Values from experiment

[measured] HfB2 (0.3 N load, 298 K): microindentation hardness = 28 GPa
[measured] Al8Mg5 (Fd-3m, 1 h loading time, 573 K): microindentation hardness = 0.65 GPa
[measured] CdS (P63mc, (0001) face, wurtzite, 300 K): microindentation hardness = 0.9 GPa
[measured] TiB2: microindentation hardness = 30 GPa
[measured] Si3B3N5C7 (amorphous, polymer-derived, bulk density 1.93 g/cm3): microindentation hardness = 14 GPa
[measured] NbC: microindentation hardness = 21 GPa
[measured] HfO2 (load 0.98 N): microindentation hardness = 10 GPa
[measured] Cr2B (load 0.5 N, 298 K): microindentation hardness = 13 GPa